{"formula": "MnO (adiabatic, 300 K)", "source": "lab-measured", "bulk modulus [GPa]": 149}
{"formula": "Mo (isothermal, 298 K)", "source": "lab-measured", "bulk modulus [GPa]": 261}
{"formula": "MgO (adiabatic, 300 K)", "source": "lab-measured", "bulk modulus [GPa]": 163}
{"formula": "RbF (adiabatic, 298 K)", "source": "lab-measured", "bulk modulus [GPa]": 27.33}
{"formula": "NH4Cl (solid, cubic, from single-crystal elastic constants, 293 K)", "source": "lab-measured", "bulk modulus [GPa]": 17.8}
{"formula": "TiO2 (rutile, low-temperature limit)", "source": "lab-measured", "bulk modulus [GPa]": 223}
{"formula": "Mg2SiO4 (Pnma, forsterite)", "source": "lab-measured", "bulk modulus [GPa]": 127.4}
{"formula": "CdAl2S4 (I-4, defect chalcopyrite, second-order Birch-Murnaghan fit)", "source": "lab-measured", "bulk modulus [GPa]": 44.6}
{"formula": "BN (P63mc, wurtzite)", "source": "lab-measured", "bulk modulus [GPa]": 375}
{"formula": "Au (fcc, 298 K)", "source": "lab-measured", "bulk modulus [GPa]": 167}
{"formula": "Tm2O3 (Ia-3, cubic C-type, Birch-Murnaghan fit with pressure derivative 4)", "source": "lab-measured", "bulk modulus [GPa]": 154.5}
{"formula": "Rh (Fm-3m, fcc, adiabatic, 293 K)", "source": "lab-measured", "bulk modulus [GPa]": 270}
{"formula": "MgSiO3 (orthorhombic perovskite)", "source": "lab-measured", "bulk modulus [GPa]": 273}
{"formula": "NaCl", "source": "lab-measured", "bulk modulus [GPa]": 26.6}
{"formula": "NaCl (from single-crystal elastic constants, 77.3 K)", "source": "lab-measured", "bulk modulus [GPa]": 27.1}
{"formula": "AgCl (Fm-3m)", "source": "lab-measured", "bulk modulus [GPa]": 44}